Values from experiment

Experiment gives Li (along [110], 298 K) a longitudinal speed of sound of 6.67 km/s.

Experiment gives CdF2 (Fm-3m, fluorite, Hill average of single-crystal constants, 295 K) a longitudinal speed of sound of 4.838 km/s.

Experiment gives Ce0.75Fe3CoSb12 (Im-3, skutterudite, over 95% dense, 298 K) a longitudinal speed of sound of 4.56 km/s.

Experiment gives Mg0.75Fe0.36Al1.90O4 (Fd-3m, polycrystal, spinel, Hill average from single-crystal data) a longitudinal speed of sound of 9.25 km/s.